Laboratory data

composition, source, hole mobility [cm²/(V s)]
"Cu2S (4.4e+18 carriers per cm³, p-type, 0.15% S deficit, 300 K)", experimental, 9